{"formula": "Zn2SiO4 (O 1s, non-bridging oxygen, orthosilicate composition, for O)", "source": "measured", "core-level binding energy [eV]": 531.6}
{"formula": "TbO2 (Tb(IV) 4f, ionization energy from vacuum level, for Tb)", "source": "measured", "core-level binding energy [eV]": 27.8}
{"formula": "BaTiO3 (film, 3d3/2, sol-gel film annealed at 80 C, hexagonal nanocrystals in amorphous phase, for Ba)", "source": "measured", "core-level binding energy [eV]": 794.22}
{"formula": "Os (N2 (4p1/2), for Os)", "source": "measured", "core-level binding energy [eV]": 547}
{"formula": "FeOOH (O 1s, hydroxide OH- component, for O)", "source": "measured", "core-level binding energy [eV]": 530.4}
{"formula": "ZnO (P63mc, film, wurtzite, O 1s, O-Zn bond component, after Ar ion etching, for O)", "source": "measured", "core-level binding energy [eV]": 530.2}
{"formula": "RbCl (3d5/2, for Rb)", "source": "measured", "core-level binding energy [eV]": 110.8}
{"formula": "KI (2p1/2, for K)", "source": "measured", "core-level binding energy [eV]": 296.8}